Values from experiment

[measured] SiO2 (amorphous, fused silica, annealed, initial zero-pressure slope, 298 K): pressure derivative of the bulk modulus = -5.37